compound & method & formation enthalpy [kJ/mol] \\
\hline
TiO (298 K) & experiment & -543 \\
Na3Sb & experiment & -200 \\
FeS2 (Pnnm, marcasite) & experiment & -167.4 \\
ErCl3 (C2/m, monoclinic AlCl3 type, 298 K) & experiment & -995 \\
CaMg(CO3)2 (R-3, dolomite, 298.15 K) & experiment & -2333 \\
WO3 (monoclinic, 298 K) & experiment & -842.7 \\
CaSO4(H2O)0.5 (298 K) & experiment & -1577.9 \\
La2O3 & experiment & -1797 \\
AlCl3 (hexagonal layer lattice, 298 K) & experiment & -705.4 \\
NaBH4 (298 K) & experiment & -183 \\
Tb2(SO4)3(H2O)8 (298.15 K) & experiment & -6347 \\
CaH2 (Pnma, 298 K) & experiment & -192.5 \\
CuInSe2 & experiment & -200 \\
KNO3 (Pnma, niter, 298.15 K) & experiment & -492.7 \\
Al11Cr2 (η) & experiment & -197 \\
SnO2 (P42/mnm, rutile, 298 K) & experiment & -581 \\
Fe3O4 & experiment & -1070 \\
Ca2SiO4 (298 K) & experiment & -2307.5 \\
Fe3O4 (Fd-3m, magnetite, 298.15 K) & experiment & -1117.4 \\
Y2O3 (298 K) & experiment & -1907 \\
Ni3P (tetragonal, 298 K) & experiment & -220.1 \\
CuAsSe2 (298 K) & experiment & -73.8 \\
CdSeO3 (amorphous, 298.15 K) & experiment & -574.6 \\
HgBr2 (298 K) & experiment & -171 \\